Laboratory data

compound, source, Schottky barrier for electrons [eV]
"InP ((100) face, n-type, chemically etched surface, with Ag, 300 K)", experimental, 0.41
"GaAs (n-type, before PtAs2 forms at the interface, with Pt, 298 K)", experimental, 0.84
"ZnO (film, pulsed laser deposited ZnO, H3PO4 treated; ideality factor 1.6-3, with Ag)", experimental, 1
"InP ((110) face, n-type, clean UHV-cleaved surface, with Al)", experimental, 0.22
"Si ((100) face, n-type Si, polycrystalline silicide, with FeSi)", experimental, 0.62
"C (film, (111) face, diamond, P-doped n-type, homoepitaxial, oxygen-terminated surface, with Ni, 573 K)", experimental, 4.3
"Si ((111) face, zero-bias barrier, vacuum-cleaved surface, with Co)", experimental, 0.61
"GaAs ((100) face, n-type, clean surface, with Pd)", experimental, 0.93
"GaAs (annealed 500 C 30 min, degraded interface, ideality factor 1.30, with PtSi1.6)", experimental, 0.74
"GaAs (n-type, NH4OH:H2O2:H2O etched (residual oxide 8-10 A), contact annealed at 350 C, with Ag)", experimental, 0.82
"SiC ((0001) face, 6H, Si face, KOH etched, with Au)", experimental, 2
"SiC (F-43m, film, (100) face, 3C, as deposited, grown on Si, with Pt)", experimental, 0.95
"SiC (4H, n-type epilayer, approximate value, with Ni2Si)", experimental, 1.6
"Si (n-type, highest reported value, with NiSi)", experimental, 0.75
"SiC (P63mc, 4H, mean barrier of inhomogeneous contact, annealed at 500 C, with W, 303 to 448 K)", experimental, 1.28
"GaN ((000-1) face, n-type, chemically cleaned, air-exposed, with Pt)", experimental, 0.9
"Si (n-type, silicide contact, with WSi2)", experimental, 0.65
"Si ((100) face, n-type Si, polycrystalline silicide, with TiSi2)", experimental, 0.6
"InSb (vacuum cleaved and chemically prepared, with Au, 77 K)", experimental, 0.17
"Si ((100) face, approximate; Au film deposited at 25 °C, unannealed, with Au)", experimental, 0.81
"SrTiO3 ((001) face, Nb-doped n-type substrate, ferromagnetic SrRuO3 film, with SrRuO3, 120 K)", experimental, 1.14
"Ge (n-type Ge, low-temperature diode measurements, with NiGe)", experimental, 0.56
Si (with PtSi), experimental, 0.88
"Ge ((100) face, n-type, ideality factor 1.49, with NiGe)", experimental, 0.5